Laboratory data

As measured, Fe (α) is found to have a shear modulus of 81.4 GPa.
As measured, Al (293 K) is found to have a shear modulus of 25.89 GPa.
As measured, Be (polycrystal, 298 K) is found to have a shear modulus of 151 GPa.
As measured, Au (single-crystal modulus for specimen axis along the given direction, along [100]) is found to have a shear modulus of 40.21 GPa.
As measured, (SnS)1.2(TiS2)2 (polycrystal, G2, intralayer shear, from VT2 and density, textured polycrystal, in the basal plane) is found to have a shear modulus of 21.4 GPa.
Mn was studied experimentally, and its shear modulus equals 79.43 GPa.
As measured, Cu (polycrystal, 99.85% purity) is found to have a shear modulus of 47 GPa.
As measured, BaO (Fm-3m, rock salt, adiabatic, Hill average of single-crystal constants, 280 K) is found to have a shear modulus of 36.7 GPa.
ThO2 (ceramic, extrapolated to zero porosity) was studied experimentally, and its shear modulus equals 98.7 GPa.
Hf (hcp, 293 K) was studied experimentally, and its shear modulus equals 54.2 GPa.
BaSO4 (barite, T12, axes 1 and 2, along ab) was studied experimentally, and its shear modulus equals 27.8 GPa.
As measured, Be (polycrystal, 298 K) is found to have a shear modulus of 138 GPa.
As measured, Ni (approximate value) is found to have a shear modulus of 77 GPa.
As measured, CaMg(CO3)2 (R-3, dolomite) is found to have a shear modulus of 45 GPa.
As measured, Mg (293 K) is found to have a shear modulus of 15.7 GPa.
As measured, Si (Fd-3m) is found to have a shear modulus of 66.2 GPa.
Ni (cubic, 298 K) was studied experimentally, and its shear modulus equals 81.03 GPa.
As measured, Cu (along [100]) is found to have a shear modulus of 74 GPa.
NH4H2PO4 was studied experimentally, and its shear modulus equals 11 GPa.
As measured, Fe72.5Ga27.5 (Im-3m, A2, along [100]) is found to have a shear modulus of 101 GPa.
As measured, SiC is found to have a shear modulus of 188 GPa.
CaF2 (polycrystal, Hill average computed from single-crystal elastic constants, 195 K) was studied experimentally, and its shear modulus equals 43.9 GPa.
As measured, Pb (polycrystal) is found to have a shear modulus of 6.8 GPa.
As measured, Re (hcp) is found to have a shear modulus of 181 GPa.